Measured properties

Q: What breakdown field has been measured for SiO2 (amorphous, maximum reported value, 300 K)?
A: 30 MV/cm.

Q: What breakdown field has been measured for TiO2 (ceramic, capacitor ceramic)?
A: 0.27 MV/cm.

Q: What breakdown field has been measured for KCl (rms optical field, 30 ps laser pulses, bulk)?
A: 5.86 MV/cm.

Task: give the experimental result for Bi2O3 (film, reactively sputtered film).
Answer: breakdown field 0.7 MV/cm

Task: give the experimental result for GaN.
Answer: breakdown field 3.8 MV/cm

Task: give the experimental result for SiO2 (amorphous, film, deposited from silane).
Answer: breakdown field 5 MV/cm

Task: give the experimental result for GaN (P63mc, wurtzite, approximate critical field).
Answer: breakdown field 3 MV/cm

Task: give the experimental result for Al2O3 (film, solution-processed AlxOy, 15 nm thick, annealed at 350 C).
Answer: breakdown field 5.5 MV/cm

Task: give the experimental result for Ga2O3 (film).
Answer: breakdown field 3.85 MV/cm

Q: What breakdown field has been measured for HfO2 (film, 63 nm thick ALD film)?
A: 4.25 MV/cm.

Q: What breakdown field has been measured for SiC (P63mc, 4H)?
A: 3 MV/cm.

Task: give the experimental result for SiC (P63mc, 4H, doping 1e18 cm-3, along c).
Answer: breakdown field 5 MV/cm